Experimental results

| formula | unit cell, experimental |
|---|---|
| PdS (P42/m, B34) | a = 6.43 Å, c = 6.61 Å |
| UB12 (Fm-3m, D2f) | a = 7.47 Å |
| TiC0.8 | a = 4.33 Å |
| CaC2 (Fm-3m, cubic, high-temperature phase, above 422 C) | a = 5.92 Å |